ErRh4B4 (moments in basal plane) | experimental | magnetic order ferromagnetic
Cu4(OH)6Cl2 | experimental | magnetic order ferrimagnetic
BaFeF4 | experimental | magnetic order antiferromagnetic
Lu3Fe5O12 (amorphous) | experimental | magnetic order antiferromagnetic